Experimental results

Researchers measured Cs (4d5/2, for Cs) and found that its core-level binding energy is 77 eV.

When Ni (M3 edge (3p3/2), for Ni) is measured, the core-level binding energy is 66.2 eV.

Researchers measured Sc (M1, for Sc) and found that its core-level binding energy is 54 eV.

When Cu (2p3/2, Fermi level reference, for Cu) is measured, the core-level binding energy is 932.66 eV.

When MgB2 (polycrystal, Mg 2p, sputter-cleaned surface, for Mg) is measured, the core-level binding energy is 50.1 eV.

Researchers measured BN (1s, for B) and found that its core-level binding energy is 190.5 eV.

When Dy (5p, doublet unresolved, for Dy) is measured, the core-level binding energy is 26.3 eV.

Researchers measured YBa2Cu3O7 (Pmmm, orthorhombic, Cu 2p3/2 main line, O2-annealed, oxygen-deficient (7-δ), approximate, for Cu) and found that its core-level binding energy is 933 eV.

When Cu0.9Pd0.1 (3s1/2, for Cu) is measured, the core-level binding energy is 121.8 eV.

Researchers measured Ba (5s, for Ba) and found that its core-level binding energy is 30.3 eV.

When Cs (bcc, 5p, bulk component, for Cs) is measured, the core-level binding energy is 11.83 eV.

When Pr(IO3)3 (3d3/2, relative to vacuum level, for Pr) is measured, the core-level binding energy is 962.2 eV.

Researchers measured Mo (3s, for Mo) and found that its core-level binding energy is 504.9 eV.

When K2SiF6 (F 1s, for F) is measured, the core-level binding energy is 686.8 eV.

When U (5p1/2, relative to Fermi level, for U) is measured, the core-level binding energy is 260 eV.

When CuO (1s, C 1s set at 284.9 eV, for O) is measured, the core-level binding energy is 529.8 eV.

Researchers measured NbF5 (3d5/2, for Nb) and found that its core-level binding energy is 209.6 eV.

When Mn2O3 (powder, Mn 2p, main Mn3+ component from peak deconvolution, for Mn) is measured, the core-level binding energy is 642 eV.

When Tm2O3 (4s, for Tm) is measured, the core-level binding energy is 472 eV.

Researchers measured InBr3 (3d5/2, for In) and found that its core-level binding energy is 446.8 eV.

When Ga2O3 (powder, 3d5/2, C 1s at 284.6 eV, for Ga) is measured, the core-level binding energy is 19.9 eV.

Researchers measured CuO (O 1s, approximate, for O) and found that its core-level binding energy is 529 eV.

Researchers measured Mn3B4 (powder, B 1s, C 1s reference at 284 eV, for B) and found that its core-level binding energy is 187.8 eV.

When C (amorphous, film, amorphous carbon, 1s, for C) is measured, the core-level binding energy is 284.6 eV.